What is the band gap of AgSbS2? It is about 1.72 eV. The accepted value for the band gap of Sb2Os is 0.2 eV. For V3Sb, the band gap is zero. Take the band gap of Ca3AlSb3 to be 0.65 eV.